compound & method & resistivity [μΩ cm] \\
\hline
NbB2 (1300 K) & experiment & 52.7 \\
Nb (373 K) & experiment & 19.2 \\
Pt (293 K) & experiment & 10.616 \\
Pb (near room temperature, 298 K) & experiment & 20.648 \\
Cu (293 K) & experiment & 1.71 \\
Bi (annealed, 273 K) & experiment & 108.4 \\
C16AsF5 (stage 2, in the basal plane, 300 K) & experiment & 1.59 \\
Cu (pure, wrought) & experiment & 1.67 \\
Cu0.9Ni0.1 (annealed or cold-worked, 295 K) & experiment & 14.7 \\
Cu0.951Zn0.049 (95 wt% Cu, 400 K) & experiment & 3.69 \\
Mo (293 K) & experiment & 5.69 \\
Ti (residual resistivity subtracted, 200 K) & experiment & 25.7 \\
C (film, graphite, highly oriented film from 45 um polymer, 3200 C, in the basal plane, 300 K) & experiment & 52.6 \\
Fe0.71Ni0.29 (polycrystal, 293 K) & experiment & 85 \\
NiTi (P21/m, B19' martensite) & experiment & 70 \\
Na (ideally pure, 80 K) & experiment & 0.81 \\
CeB6 (ceramic, spark plasma sintered from ball-milled nanopowder, 298 K) & experiment & 36.34 \\
Ta (75 K) & experiment & 2.27 \\
Ag (ideal resistivity, 77 K) & experiment & 0.27 \\
TaGe2 (298 K) & experiment & 70.5 \\
Cu (E-Cu 58 grade, min. 99.90% purity, 293 K) & experiment & 1.724 \\
Pr (295 K) & experiment & 67.3 \\
Ni (293 K) & experiment & 7.24 \\
Mg (at normal temperature, along c) & experiment & 3.78 \\